Experimental results

By experiment, one obtains for BaTiO3 (ceramic, poled ceramic, 298 K) a piezoelectric coefficient d31 of -78.5 pC/N.
By experiment, one obtains for Ba0.844Ca0.156Zr0.096Ti0.904O3 (ceramic, perovskite, 0.15 wt% ZnO added, sintered at 1350 C) a piezoelectric coefficient d31 of -174 pC/N.
Measurements on PbZr0.52Ti0.48O3 (film, composition only near morphotropic boundary, sputtered, unpoled, c-axis oriented) yield a piezoelectric coefficient d31 of -100 pC/N.
Measurements on ZnO (P63mc, wurtzite, bulk) yield a piezoelectric coefficient d31 of -5.2 pC/N.
Measurements on AlN (film, effective thin-film coefficient d31,f) yield a piezoelectric coefficient d31 of -1.98 pC/N.
Measurements on BaTiO3 yield a piezoelectric coefficient d31 of -79 pC/N.
By experiment, one obtains for BaTiO3 (tetragonal (4mm)) a piezoelectric coefficient d31 of -34.5 pC/N.
By experiment, one obtains for PbMg0.193Nb0.387Ti0.42O3 (tetragonal, single-domain, 298 K) a piezoelectric coefficient d31 of -91 pC/N.